[lab-measured] Ge (for Sb): diffusion prefactor D0 = 1.2 cm²/s
[lab-measured] MgO (for Ca, 2123 to 2673 K): diffusion prefactor D0 = 0.0034 cm²/s